Laboratory data

Na2Ca(CO3)2 (nyerereite, specific gravity) | experimental | density 2.54 g/cm³